Values from experiment

[experimental] BaCdGeS4 (orthorhombic, congruent): melting point = 921 °C